Reported measurements

Researchers measured Li (sublimation energy at 0 K, 0 K) and found that its cohesive energy is 1.6 eV per atom.

When Ar (fcc, low temperature) is measured, the cohesive energy is 0.08 eV per atom.

Researchers measured Pd (heat of sublimation, read off a published curve) and found that its cohesive energy is 3.9 eV per atom.

Researchers measured Hf (enthalpy of sublimation) and found that its cohesive energy is 6.2 eV per atom.

Researchers measured NaCl and found that its cohesive energy is 3.2 eV per atom.

Researchers measured Kr (fcc) and found that its cohesive energy is 0.12 eV per atom.

Researchers measured BeI2 and found that its cohesive energy is 2.5 eV per atom.

When Pt (0 K) is measured, the cohesive energy is 5.8 eV per atom.